Measured properties

formula	static permittivity (measured)
BaTiO3 (P4mm, tetragonal, constant stress, [111]-poled engineered domains, 8 um domain size, along [111])	2240
LiNbO3 (along 163° rotated Y)	43
NiWO4 (5 to 500 kHz, along c, 298 K)	20
Mg3B7O13Cl (boracite, at 500 kHz, along a, 298 K)	14
TlCl	35
LiNbO3 (constant stress (free), along a)	83
Mg5Nb4O15 (ceramic, microwave frequency, phase pure)	11
Pb(Zn0.3333Nb0.6667)0.92Ti0.08O3 (perpendicular to [001] poling axis, constant stress, multidomain, in the basal plane, 298 K)	2900
MgTi2O5 (ceramic, microwave frequency (GHz))	17
Ba4(Pr0.5Sm0.5)9.3333Ti16.75Al1.6667O54 (ceramic, tungsten bronze, microwave frequency)	72
NiNb2O6 (at 5 to 500 kHz, along a, 298 K)	16
ZnS (component 11, clamped, at 10 kHz, 298 K)	8.3
ZnO (unclamped, along a)	8.7
KH2AsO4 (constant stress, in the basal plane)	54
Y2BaCu0.75Zn0.25O5 (ceramic, at 10.8 GHz)	14
HgSb4S8 (livingstonite, at microwave frequency, in the basal plane, 295 K)	27
Ba4Sm9.3333Ti17.1Sn0.9O54 (ceramic, at 4.1 GHz)	76
Pb0.9Ba0.1(Zr0.5Ti0.5)O3 (ceramic, at 1 kHz, doped with 1% Nb2O5, 298 K)	1660
Nb2O5 (film, anodic oxide film)	45
NaNO2 (small AC field, along b, 298 K)	8
SrSO4 (celestine, field along vibration direction of greatest refractive index, greatest principal value)	7.7
CaSO4 (polycrystal, anhydrite, radio frequencies)	6.5
Al2O3 (ceramic, at 1 MHz, at least 99% pure)	10
C (Fd-3m, diamond, low frequency (60 Hz or 1 kHz))	5.7
Ba3.9Sm9.4Ti18O54 (ceramic, at microwave frequency, conventionally sintered)	72
Ba0.5Sr0.5TiO3 (film, epitaxial film on SrRuO3/LaAlO3, Ag top electrode, at 10 kHz, approximate)	500
SrTiO3 (Pm-3m, cubic perovskite, at 1.5 MHz, 294 K)	264
SrTiO3 (4 K)	24000
Al6Si2O13 (mullite)	7.3
TiO2 (P42/mnm, rutile, at 10 GHz)	89
Li2B4O7 (SAW substrate)	8.2
Al2O3 (R-3c, corundum, at 10^2-10^9 Hz, along c)	12